Laboratory data

composition, source, unit cell
Nd4Br6S3, experimental, "a = 29.346 Å, b = 7.156 Å"
PdH, experimental, a = 4.09 Å
Ru (hexagonal), experimental, a = 2.698 Å
ErCr3S6 (orthorhombic), experimental, a = 12.73 Å
"Na2Mg3Al2Si8O22(OH)2 (glaucophane II, 298 K)", experimental, "b = 17.696 Å, c = 5.277 Å"
"SiC (P63mc, 6H, high purity)", experimental, "a = 3.081 Å, c = 15.117 Å"
NiCl2 (R-3m), experimental, c = 17.41 Å
"RhSn2 (I4/mcm, high-temperature form, CuAl2 type (C16))", experimental, "a = 6.412 Å, c = 5.655 Å"
"NiAsS (cubic, F1 type)", experimental, a = 5.69 Å
"Co (Fm-3m, β, fcc)", experimental, a = 3.56 Å
"Cs2KTmCl6 (Fm-3m, elpasolite (cubic K2NaAlF6 type))", experimental, a = 11.072 Å
Co3B (orthorhombic), experimental, "a = 4.408 Å, b = 5.223 Å, c = 6.629 Å"
"Se (gray, A8, 293 K)", experimental, "a = 4.361 Å, c = 4.959 Å"
"BaFe2As2 (I4/mmm, tetragonal, 298 K)", experimental, "a = 3.96 Å, c = 12.99 Å"
"Ba6Co6ClO16 (P-6m2, 6H)", experimental, "a = 5.67 Å, c = 14.465 Å"
"BaS (Fm-3m, rock salt)", experimental, a = 6.386 Å
"ZrGeTe4 (orthorhombic, 113 K)", experimental, "a = 3.976 Å, b = 15.876 Å, c = 10.948 Å"
"GaN (film, epitaxial on Si, after heating)", experimental, "a = 3.184 Å, c = 5.188 Å"
"SbBr3 (β, SbCl3 type)", experimental, "a = 6.68 Å, b = 8.25 Å, c = 9.96 Å"
La0.26Ce0.24Nd0.25Sm0.25OBiS2, experimental, c = 13.63 Å
"GdAsO4 (I41/amd, zircon)", experimental, "a = 7.138 Å, c = 6.353 Å"
"Bi0.9Pb0.1Fe0.9Zr0.1O3 (R3c, polycrystal, perovskite, 298 K)", experimental, "a = 5.59 Å, c = 13.9 Å"
AlLi3As2 (orthorhombic), experimental, "a = 11.87 Å, b = 11.98 Å, c = 12.11 Å"
"MoS2 (R3m, 3R-MoS2 type)", experimental, c = 18.41 Å
"MgAl0.8Mn1.2O4 (powder, cubic spinel)", experimental, a = 8.25 Å
"MoFe (P42/mnm, σ (D8b))", experimental, "a = 9.207 Å, c = 4.822 Å"
"Mg2SiMo12O40(H2O)31 (Fd-3m, cubic, structure type B)", experimental, a = 23.09 Å
"Ce3Fe25Cr4 (Nd3(Fe,Ti)29 type)", experimental, "a = 10.527 Å, b = 8.484 Å, c = 9.668 Å"
Ba(Mn0.5U0.5)O3 ((NH4)3FeF6 type), experimental, a = 8.52 Å
KMg3AlSi3O9.9(OH)0.16F1.84 (fluorophlogopite 1M), experimental, "a = 5.308 Å, b = 9.183 Å, c = 10.139 Å"
"Mn2O3 (orthorhombically distorted bixbyite, Pcab setting, 298 K)", experimental, c = 9.423 Å
"Ag2S (high-argentite, cubic (I), 873 K)", experimental, a = 6.269 Å